Experimental results

Experiments find that YCo3CuB (for Co) has an effective paramagnetic moment of 1.83 μB.
Experiment gives CsCrCl3(H2O)2 (for Cr, 295 K) an effective paramagnetic moment of 4.61 μB.
Experiments find that VI2(H2O)6 (for V, 196 K) has an effective paramagnetic moment of 3.89 μB.
Experiment gives CeFe4P12 (Im-3, filled skutterudite, from weakly temperature-dependent susceptibility, per formula unit, for Ce, 298 K) an effective paramagnetic moment of 1.07 μB.
Experiments find that TlCrS2 (powder, for Cr) has an effective paramagnetic moment of 3.59 μB.
Experiment gives K3NiF6 (cubic, for Ni, 298 K) an effective paramagnetic moment of 2.54 μB.
Experiments find that NiS2 (Pa-3, pyrite type, approximate, for Ni) has an effective paramagnetic moment of 2.48 μB.
Experiment gives MnTiO3 (II, high-pressure modification, for Mn) an effective paramagnetic moment of 5.95 μB.